Experimental results

Measurements on HgS (at 3390 nm, r11, unclamped) yield a Pockels coefficient of 4.2 pm/V.
By experiment, one obtains for CdTe (at 3390 nm, r41) a Pockels coefficient of 6.8 pm/V.
By experiment, one obtains for ZnTe (at 10600 nm) a Pockels coefficient of 4 pm/V.
By experiment, one obtains for BaTiO3 (tetragonal, effective rc = r33-(n1/n3)^3 r13, unclamped) a Pockels coefficient of 108 pm/V.
Measurements on LiTaO3 (at 630 nm, r33, clamped) yield a Pockels coefficient of 27 pm/V.
Measurements on LiNbO3 (at 633 nm, r222 (r22), clamped, congruent, doped with 1.7 mol% In, 298 K) yield a Pockels coefficient of 4.4 pm/V.
Measurements on Ag3AsS3 (at 633 nm, r22, clamped (high frequency)) yield a Pockels coefficient of 1.1 pm/V.
By experiment, one obtains for BaTiO3 (P4mm, tetragonal, r13, clamped) a Pockels coefficient of 8 pm/V.
Measurements on NH4H2PO4 (tetragonal (-42m), r41, low frequency) yield a Pockels coefficient of 24.5 pm/V.
By experiment, one obtains for GaP (at 633 nm, r41, clamped) a Pockels coefficient of -0.97 pm/V.
By experiment, one obtains for Rb2Mn2(SO4)3 (r41, unclamped, at 453-642 nm) a Pockels coefficient of 1.9 pm/V.
Measurements on RbTiOPO4 (at 633 nm, r33) yield a Pockels coefficient of 33 pm/V.
Measurements on KH2PO4 (tetragonal (-42m), r63, low frequency (unclamped)) yield a Pockels coefficient of -10.5 pm/V.
By experiment, one obtains for Sr0.61Ba0.39Nb2O6 (r33, unclamped) a Pockels coefficient of 420 pm/V.
By experiment, one obtains for KH2PO4 (r63, clamped) a Pockels coefficient of 9.7 pm/V.
Measurements on CdTe (at 10600 nm, zincblende, r41, unclamped) yield a Pockels coefficient of 6.8 pm/V.